Measured properties

In the laboratory, Pb(Yb0.5Nb0.5)O3 shows a unit cell of a = 4.15 Å.
According to lab measurements, NdTe (Fm-3m, NaCl type) has a unit cell of a = 6.282 Å.
In the laboratory, Ti3O (298 K) shows a unit cell of c = 9.48 Å.
According to lab measurements, BaTiO3 (Pm-3m, cubic perovskite, just above 120 C) has a unit cell of a = 4.01 Å.
According to lab measurements, Sr0.98AlEu0.02Si4N7 (α, orthorhombic) has a unit cell of c = 4.948 Å.
According to lab measurements, La0.6Sr0.4FeO2.936 (powder, rhombohedral, air-quenched from 1000 C, hexagonal axes, 298 K) has a unit cell of a = 5.534 Å, c = 13.49 Å.
According to lab measurements, K4Sn3Ge3S14 (monoclinic) has a unit cell of a = 6.944 Å, b = 15.118 Å, c = 12.071 Å.
According to lab measurements, CePO4 (CePO4 type (hexagonal)) has a unit cell of a = 7.07 Å, c = 6.45 Å.